Laboratory data

In the laboratory, InAs (at 1380 nm, cubic) shows a refractive index of 3.516.
According to lab measurements, KMgCl3(H2O)6 (carnallite) has a refractive index of 1.5.
In the laboratory, Al2(SO4)3(H2O)15 (at 589 nm, alunogen, least principal value) shows a refractive index of 1.46.
According to lab measurements, LiF has a refractive index of 1.394.
In the laboratory, NaAlCO3(OH)2 (at 589 nm, least principal value) shows a refractive index of 1.466.
According to lab measurements, AgBr (at 589 nm, bromyrite) has a refractive index of 2.253.
According to lab measurements, Rb2Ca2V10O28(H2O)15 (at 589 nm, least principal value) has a refractive index of 1.76.
According to lab measurements, (NH4)2Ca5(SO4)6(H2O)1 (at 589 nm, greatest principal value) has a refractive index of 1.595.
In the laboratory, CaI2 (at 589 nm, in the basal plane) shows a refractive index of 1.743.
In the laboratory, MgBO2(OH) (at 589 nm, szaibelyite, single value) shows a refractive index of 1.649.
According to lab measurements, TiO2 (at 589 nm, rutile, strongly birefringent) has a refractive index of 2.8.
According to lab measurements, CaCl2(H2O)6 (P321, at 589 nm, antarcticite, along c) has a refractive index of 1.492.
In the laboratory, Ni (at 1550 nm) shows a refractive index of 3.38.
According to lab measurements, Ca2Mg5Si8O22(OH)2 (at 589 nm, tremolite, asbestos fibre) has a refractive index of 1.61.
According to lab measurements, Al2O3 (R-3c, at 1500 nm, sapphire, in the basal plane) has a refractive index of 1.747.
According to lab measurements, Zn2(AsO4)(OH) (at 589 nm, adamite, natural, Mapimi, Mexico, greatest principal value) has a refractive index of 1.763.
In the laboratory, NaAlSi2O6(H2O) (at 589 nm, analcime) shows a refractive index of 1.48.
According to lab measurements, BaSe (at 560 nm) has a refractive index of 2.289.
According to lab measurements, (Pb3MgNb2O9)0.20667(PbTiO3)0.38 (at 435.8 nm, along c, 298 K) has a refractive index of 2.801.
According to lab measurements, SiO2 (at 633 nm, in the basal plane) has a refractive index of 1.54.
In the laboratory, Ca2SiO4 (at 589 nm, γ, middle principal value) shows a refractive index of 1.645.
In the laboratory, Mg3SiO4F2 (Pnma, at 589 nm, norbergite, natural mineral, some OH replacing F, least principal value) shows a refractive index of 1.56.
According to lab measurements, Al2O3 (at 852 nm, sapphire) has a refractive index of 1.759.
In the laboratory, SiO2 (amorphous, film, thermally grown oxide, approximate) shows a refractive index of 1.46.